Cd2Hg2Br2S2 is characterized by an energy gap of approximately 2.41 eV.

HgMg3 is a metallic conductor, and has no energy gap.

The energy gap of HgIn2Te4 (0.86 eV) is narrower than that of Hg2TeBr3 (2.03 eV).